Reported measurements

## KH2PO4 (along c, 293 K)
Experimental results
Abbe number: 65

## SiO2 (α-quartz, in the basal plane)
Experimental results
Abbe number: 70

## SiO2 (quartz, along c)
Experimental results
Abbe number: 69

## ZnS (for 3-5 um infrared band, not visible)
Experimental results
Abbe number: 110

## ZnS (infrared Abbe number (n4-1)/(n4-n10), from indices at 4 and 10 um, not visible)
Experimental results
Abbe number: 24

## CaF2
Experimental results
Abbe number: 95

## SiO2 (amorphous, fused silica, flame fused quartz, Type II)
Experimental results
Abbe number: 68

## SiO2 (quartz, in the basal plane)
Experimental results
Abbe number: 70

## Y2O3 (ceramic)
Experimental results
Abbe number: 36

## CaCO3 (R-3c, calcite, ordinary ray, in the basal plane)
Experimental results
Abbe number: 49